Measured properties

In the laboratory, CuBr2(NH3)2 (β, cubic) shows a unit cell of a = 4.068 Å.
In the laboratory, SiC (P63mc, 4H) shows a unit cell of a = 3.079 Å, c = 10.073 Å.
In the laboratory, Al0.9637Zn0.0363 (298 K) shows a unit cell of a = 4.047 Å.
According to lab measurements, HfC (Fm-3m, NaCl type, 1163 K) has a unit cell of a = 4.643 Å.
In the laboratory, VCl3 (α-TiCl3 type) shows a unit cell of a = 6.01 Å, c = 17.34 Å.
In the laboratory, FeS2 (Pa-3, pyrite, natural crystal, trace As) shows a unit cell of a = 5.421 Å.
In the laboratory, TlMnF3 (Pm-3m, cubic perovskite, 60 K) shows a unit cell of a = 4.238 Å.
According to lab measurements, CaHg3 (P63/mmc, Ni3Sn type) has a unit cell of a = 6.635 Å, c = 5.02 Å.